Reported measurements

compound	zone-centre TO phonon (experimental) [cm⁻¹]
Cd0.04Zn0.96Te (main mode of mixed crystal, 293 K)	177
Mg0.60Zn0.40O (film, cubic, lower-frequency, weaker of two TO modes)	389
SiC (F-43m, film, 3C, epilayer on Si under residual biaxial tensile stress, not strain-free)	789.3
CaF2	261
TlBr	47.6
AlN (P63mc, wurtzite, E1, unstrained)	667.2
InSb0.996Bi0.004 (film, InSb-like mode, approximate peak position, LPE layer, 298 K)	180
BaF2 (Fm-3m, fluorite)	183